Experimental results

By experiment, one obtains for Cr2P6O18(H2O)21 (P-43n, cubic) a unit cell of a = 19.052 Å.
By experiment, one obtains for Ce2C3 (body-centred cubic) a unit cell of a = 8.448 Å.
By experiment, one obtains for Pb2Ru2O6.5 (powder, pyrochlore) a unit cell of a = 10.252 Å.
Measurements on Bi2Sr2CaCu2O8 (2212, orthorhombic subcell of modulated structure, 298 K) yield a unit cell of a = 5.41 Å, b = 5.43 Å, c = 30.7 Å.
Measurements on CuErPbS3 (orthorhombic) yield a unit cell of c = 10.106 Å.
By experiment, one obtains for SrLaFeO4 (I4/mmm, K2NiF4 type) a unit cell of a = 3.86 Å, c = 12.69 Å.
Measurements on Sr1.85Na0.07FeMoO6 (I4/m, polycrystal, double perovskite, tetragonal I4/m, 85.18% Fe/Mo order, Na content by ICP, 298 K) yield a unit cell of a = 5.57 Å, c = 7.899 Å.
By experiment, one obtains for Eu1.85Ce0.15CuO4 (I4/mmm, T', slightly oxygen deficient (O4-y)) a unit cell of a = 3.907 Å, c = 11.845 Å.
Measurements on CuAl6(PO4)4(OH)8(H2O)4 (turquoise, triclinic) yield a unit cell of a = 7.41 Å.
By experiment, one obtains for NH4ClO4 (cubic) a unit cell of a = 7.645 Å.
Measurements on Co2HfSn (298 K) yield a unit cell of a = 6.218 Å.
By experiment, one obtains for LaNiBN (tetragonal) a unit cell of a = 3.727 Å.
By experiment, one obtains for Rb(V3O3.14)(P2O7)2 a unit cell of a = 13.651 Å, c = 7.289 Å.
By experiment, one obtains for SrTiO3 (cubic) a unit cell of a = 3.907 Å.
Measurements on AgCrO2 (R-3m, delafossite type) yield a unit cell of a = 2.985 Å, c = 18.51 Å.
Measurements on Ti3Ir (Pm-3n, Cr3Si type (A15)) yield a unit cell of a = 5.007 Å.